When Na (Im-3m, bcc) is measured, the density is 0.967 g/cm³.